Experimental results

compound	unit cell (experimental)
CaVO3 (orthorhombic perovskite type)	a = 5.326 Å, b = 7.547 Å, c = 5.352 Å
FeSi2 (β, OsSi2 type, 298 K)	a = 9.863 Å, b = 7.791 Å, c = 7.833 Å
(Ni0.852Co0.148)3(Al0.783Ti0.129Nb0.088) (γ′, coherent precipitate in nickel superalloy, before long-term aging)	a = 3.593 Å
ZnGa2Se4 (defect chalcopyrite (uncertain), 298 K)	a = 5.496 Å, c = 10.99 Å
MgCO3(H2O)2 (barringtonite)	a = 9.115 Å, b = 6.202 Å, c = 6.092 Å
NdFe11Ti (I4/mmm, ThMn12 type)	a = 8.574 Å
Sr (P63/mmc, β, hcp (A3), 521 K)	a = 4.32 Å, c = 7.064 Å
CoTe2 (Pa-3, pyrite, synthesized under high pressure)	a = 6.318 Å
SrW0.5Co0.5O3 (tetragonal perovskite, cell of 4 formula units)	a = 5.596 Å, c = 7.978 Å
GdBa2Cu3O6.54 (tetragonal, annealed in vacuum)	a = 3.877 Å, c = 11.81 Å
NaClO4 (anhydrite type)	a = 6.48 Å, b = 7.06 Å, c = 7.08 Å
Fe2GeSe4 (orthorhombic)	c = 6.204 Å
Ca16Si24O60(OH)8(H2O)14 (gyrolite)	a = 9.74 Å, b = 9.74 Å, c = 22.4 Å
TiTe (P63/mmc, NiAs type (B8))	a = 3.83 Å, c = 6.39 Å
PtGa6 (orthorhombic)	a = 15.946 Å, b = 12.034 Å, c = 8.87 Å
AgZn (ζ, 293 K)	a = 7.642 Å, c = 2.83 Å
Ni2P2O7 (β, 853 K)	a = 6.501 Å, b = 8.239 Å, c = 4.48 Å
PbO2 (P42/mnm, β, rutile type)	a = 4.956 Å, c = 3.387 Å
ZrO2 (cubic, high-temperature phase)	a = 5.09 Å
La1.85Ca0.15CuO4 (tetragonal, nominal O4, 298 K)	a = 3.779 Å, c = 13.166 Å
Mo2C (P-3m1, Mo2C type, pseudohexagonal)	a = 3.002 Å, c = 4.729 Å
Nd (Im-3m, β, bcc, phase stable above 863 C)	a = 4.13 Å
Sb2MgO4 (tetragonal)	a = 8.462 Å, c = 5.919 Å
B (R-3m, β-rhombohedral, hexagonal axes)	c = 23.78 Å